Measured properties

In the laboratory, Ag3AsS3 (R3c, at 546 nm, proustite, R2, higher of two polarised reflectances, in air) shows a reflectance of 27.7 %.
In the laboratory, Au (film, at 400 nm, coated plane mirror, directional-hemispherical) shows a reflectance of 38 %.
According to lab measurements, Co (at 12000 nm, polished, near-normal incidence) has a reflectance of 96.6 %.
According to lab measurements, Cu3Se2 (P-421m, at 700 nm, umangite, R2 of bireflectance pair) has a reflectance of 18.8 %.
According to lab measurements, Co (at 500 nm) has a reflectance of 66 %.
In the laboratory, Ag (at 193 nm) shows a reflectance of 25 %.
In the laboratory, Rh (film, at 550 nm, fresh thick layer) shows a reflectance of 78.2 %.
In the laboratory, NiAs2 (Pbca, at 580 nm, pararammelsbergite, R1 of anisotropic section) shows a reflectance of 58.2 %.
In the laboratory, Ni11As8 (P41212, at 470 nm, maucherite, in air, polished section) shows a reflectance of 46.3 %.
According to lab measurements, AgBi3S5 (pavonite, visible) has a reflectance of 42 %.
According to lab measurements, Pb5Sb8S17 (C2/c, at 400 nm, plagionite, R2, higher reflectance of anisotropic section) has a reflectance of 43.4 %.
In the laboratory, Cu7Te5 (at 580 nm, rickardite, R2 polarisation) shows a reflectance of 18.4 %.
In the laboratory, NiTeSe (P-3m1, at 700 nm, kitkaite, R1, lower of the anisotropic pair) shows a reflectance of 60.4 %.
In the laboratory, Ag (film, at 251 nm, chemically deposited, normal incidence) shows a reflectance of 34.1 %.
In the laboratory, Cu9S5 (at 640 nm, digenite) shows a reflectance of 18.5 %.
According to lab measurements, Pd (at 1000 nm, polished, near-normal incidence) has a reflectance of 74.8 %.